YCo5 (uniaxial Ku1, 0 K) by measurement -> magnetic anisotropy constant 6.5 MJ/m³
Mn0.697Fe2.291O4 (290 K) by measurement -> magnetic anisotropy constant 6e-05 MJ/m³
Mg0.50Fe2.50O4 (K1, 88 K) by measurement -> magnetic anisotropy constant -0.006 MJ/m³
MnBi (hexagonal, K1, 298 K) by measurement -> magnetic anisotropy constant 0.89 MJ/m³
Ba2Mg2Fe12O22 (Y-type hexaferrite, easy-plane) by measurement -> magnetic anisotropy constant -0.054 MJ/m³
Co0.014Mg0.75Mn0.53Fe1.71O3.974 (Fd-3m, spinel, K1, 293 K) by measurement -> magnetic anisotropy constant -0.0035 MJ/m³
Co0.04Fe2.96O4 (K1, 300 K) by measurement -> magnetic anisotropy constant 0.03 MJ/m³
MnBi (P63/mmc, NiAs type, low-temperature phase, 298 K) by measurement -> magnetic anisotropy constant 1.2 MJ/m³
Co0.25Mn0.75Fe2O4 (291 K) by measurement -> magnetic anisotropy constant 0.0164 MJ/m³
CoFe2O4 (Fd-3m, spinel, 300 K) by measurement -> magnetic anisotropy constant 0.18 MJ/m³
Fe2.96Ti0.04O4 (Fd-3m, spinel, K1, 298 K) by measurement -> magnetic anisotropy constant -0.019 MJ/m³
Y3Fe5O12 (K1, doped with 0.58 wt% Ru, no Zn, 77 K) by measurement -> magnetic anisotropy constant 0.037 MJ/m³